Measured properties

compound & method & magnetic order \\
\hline
TmFeO3 (Pnma, with weak ferromagnetic moment) & experiment & antiferromagnetic \\
PrSn3 & experiment & antiferromagnetic \\
KFe3(OH)6(SO4)2 & experiment & antiferromagnetic \\
CeCoGe3 (2.9 K) & experiment & antiferromagnetic \\
EuCu2P2 (Eu sublattice, slightly Cu-deficient sample) & experiment & ferromagnetic \\
Dy (below 88 K, helical above) & experiment & ferromagnetic \\
Ba(Fe0.77Ru0.23)2As2 (commensurate collinear order, coexisting with superconductivity below Tc) & experiment & antiferromagnetic \\
Sr2FeReO6 (I4/m, double perovskite) & experiment & ferrimagnetic \\
In0.975Cr0.025N (film, wurtzite) & experiment & ferromagnetic \\
La0.5Sr0.5MnO3 (film, epitaxial on SrTiO3, tensile strain, A-type, metallic) & experiment & antiferromagnetic \\
GdN (low oxygen and nitrogen-vacancy content) & experiment & ferromagnetic \\
TbEr2Al1.1Fe3.9O12 (garnet) & experiment & ferrimagnetic \\